{"formula": "Sm3Fe24.0Cr5.0H4.2 (powder)", "source": "experimental", "monoclinic angle β [°]": 97.11}
{"formula": "S2N2", "source": "experimental", "monoclinic angle β [°]": 106.43}
{"formula": "B10H14", "source": "experimental", "monoclinic angle β [°]": 90}
{"formula": "K2(H2PO4)(H3P2O7) (monoclinic)", "source": "experimental", "monoclinic angle β [°]": 99.85}
{"formula": "Pb0.333V2O5 (β)", "source": "experimental", "monoclinic angle β [°]": 109.2}
{"formula": "HgSb4S8 (livingstonite, A2/a setting)", "source": "experimental", "monoclinic angle β [°]": 103.39}
{"formula": "TaSe3 (TaSe3 type, monoclinic)", "source": "experimental", "monoclinic angle β [°]": 106.36}
{"formula": "Na2Mg3Al2Si8O22(OH)2 (glaucophane)", "source": "experimental", "monoclinic angle β [°]": 103.59}
{"formula": "CaMnMg2Fe2(PO4)4(OH)2(H2O)8 (jahnsite, P2/a setting)", "source": "experimental", "monoclinic angle β [°]": 110.16}
{"formula": "Ba4Ti12O27 (monoclinic)", "source": "experimental", "monoclinic angle β [°]": 109.18}
{"formula": "Ca0.25Fe0.75SiO3 (clinopyroxene)", "source": "experimental", "monoclinic angle β [°]": 106.55}
{"formula": "MnSnTa2O8 (wodginite)", "source": "experimental", "monoclinic angle β [°]": 91.1}